Values from experiment

| composition | core-level binding energy [eV], lab-measured |
|---|---|
| Al2O3 (O 1s, for O) | 531.5 |